Measured properties

VCl3 (R-3, BiI3 type) was studied experimentally, and its unit cell equals c = 17.34 Å. CsYbP2O7 was studied experimentally, and its unit cell equals a = 7.853 Å, b = 10.75 Å, c = 8.692 Å.